formula & method & saturation moment per atom [μB] \\
\hline
Co2MnAl (film, Heusler, epitaxial film) & experiment & 1.1 \\
Ce0.8Pr0.2Al2 (4.2 K) & experiment & 0.32 \\
Y3Co0.5Ni12.5B2 (in 5 T, 5 K) & experiment & 0.06 \\
Mg1.0933Fe1.86V0.0467O4 (Fd-3m, ceramic, spinel, slowly cooled at 10 C/h, 0 K) & experiment & 0.19 \\
MgFe2O4 (0 K) & experiment & 0.16 \\
NdFe10SiC0.5 (spontaneous magnetization at 300 K, 300 K) & experiment & 0.67 \\
Ni0.9Ti0.1Fe2O4 (Fd-3m, spinel, 10 K) & experiment & 0.28 \\
UInPd (P-62m, polycrystal, Fe2P type, spontaneous moment, 4.2 K) & experiment & 0.05 \\
Fe2MnSi (L21, spontaneous magnetisation at 4.2 or 5 K) & experiment & 0.44 \\
Co (hcp) & experiment & 1.7 \\
YTiO3 (b and c are easy axes, 4.2 K) & experiment & 0.17 \\
Fe (film, 5 nm thick epitaxial film, Au capped, 4 K) & experiment & 2 \\
Ba2Mg2Fe12O22 (Y-type hexagonal ferrite, 0 K) & experiment & 0.18 \\
Fe3O4 & experiment & 0.61 \\
UCoGe & experiment & 0.023 \\
Y3Fe5O12 (garnet) & experiment & 0.25 \\
FeB (extrapolated to 0 K, 0 K) & experiment & 0.56 \\
SrRuO3 (perovskite, approximate, ground state) & experiment & 0.32 \\
Er2Co7B3 (at 4 T, 4 K) & experiment & 0.81 \\
CoFe2O4 (Fd-3m, powder, spinel, quenched from 1200 °C) & experiment & 0.56 \\
Fe0.65Co0.35 & experiment & 2.5 \\
Y2Fe14B (4.2 K) & experiment & 1.8 \\
Gd3Fe5O12 (garnet, 0 K) & experiment & 0.75 \\
PrFe4As12 (Im-3, filled skutterudite, in 5.5 T field, 2 K) & experiment & 0.14 \\
Gd2Fe17 (4.2 K) & experiment & 1.2 \\
Dy (hexagonal) & experiment & 10 \\
EuS (extrapolated to 0 K, 0 K) & experiment & 3.4 \\
FeCo2O4 (Fd-3m, spinel, 0 K) & experiment & 0.14 \\
Tm3Fe5O12 (Ia-3d, garnet, absolute saturation moment) & experiment & 0.05 \\
Fe (bcc, 0 K) & experiment & 2.2 \\
BaFe18O27 (W-type hexaferrite, 0 K) & experiment & 0.6 \\
Cu2MnGe (tetragonal, printed as average moment per Mn atom) & experiment & 0.71 \\